As measured, NaCl (at 8840 nm) is found to have a refractive index of 1.502.

HgS (at 589 nm, α, along c, 298 K) was studied experimentally, and its refractive index equals 3.201.

As measured, Na3AlF6 (film, cryolite, visible) is found to have a refractive index of 1.33.

As measured, CaWO4 (I41/a, at 589 nm, scheelite, along c) is found to have a refractive index of 1.9345.

As measured, InP (at 590.4 nm, 300 K) is found to have a refractive index of 3.604.

Na2Fe2Al(PO4)3 (P21/c, at 589 nm, wyllieite, natural mineral with minor Mn, Mg, Ca, middle principal value) was studied experimentally, and its refractive index equals 1.691.

As measured, Ag2O is found to have a refractive index of 2.7.

PbTe (film, transparent from 3.8 um) was studied experimentally, and its refractive index equals 5.5.

As measured, CuInSe2 (I-42d, chalcopyrite) is found to have a refractive index of 2.9.

K2Pb(Si2O5)2 (at 589 nm, least principal value) was studied experimentally, and its refractive index equals 1.59.

Y3Al5O12 (at 633 nm, garnet, Pr-doped) was studied experimentally, and its refractive index equals 1.84.

As measured, LiMnPO4 (at 589 nm, lithiophilite, least principal value) is found to have a refractive index of 1.663.